Values from experiment

When CoS2 is measured, the unit cell is a = 5.538 Å.

When LiI (rock salt) is measured, the unit cell is a = 6.012 Å.

When CaCe(CO3)2F (synchysite-(Ce), monoclinic) is measured, the unit cell is a = 12.33 Å, b = 7.11 Å, c = 18.74 Å.

Researchers measured SiC (P63mc, 2H, approximate value) and found that its unit cell is a = 3.08 Å.

Researchers measured K3CuNb2Se12 (P21/n setting) and found that its unit cell is a = 9.51 Å, b = 13.39 Å, c = 15.334 Å.

When TlBa1.2La0.8CuO5 (P4/mmm) is measured, the unit cell is a = 3.848 Å, c = 9.091 Å.

Researchers measured Ce2Ir3Ge5 (U2Co3Si5 type) and found that its unit cell is a = 10.189 Å, b = 11.97 Å, c = 6.06 Å.

When Cr0.014U0.986 (β-U, 293 K) is measured, the unit cell is a = 10.59 Å, c = 5.634 Å.

Researchers measured Ir3Th7 (P63mc, D10_2) and found that its unit cell is a = 10.06 Å, c = 6.29 Å.

Researchers measured ZrV2 (Fd-3m, C15) and found that its unit cell is a = 7.438 Å.

Researchers measured Cu0.9881Ti0.0119 (Fm-3m, A1 (fcc)) and found that its unit cell is a = 3.618 Å.

Researchers measured RbFeVF6 (Fd-3m, RbNiCrF6 type) and found that its unit cell is a = 10.321 Å.

Researchers measured Fe (P63/mmc, film, hcp, metastable, epitaxial on Ru, about 6 layers) and found that its unit cell is a = 2.63 Å, c = 4.15 Å.

Researchers measured Au3Cd (P4/mmm, α1 (L1_0), stable below about 400 °C) and found that its unit cell is a = 4.111 Å, c = 4.133 Å.

Researchers measured AlF3 (rhombohedral, hexagonal axes) and found that its unit cell is c = 12.46 Å.

When Sc2FeRu4.05Ir0.95B2 (P4/mbm, 298 K) is measured, the unit cell is a = 9.329 Å, c = 3.01 Å.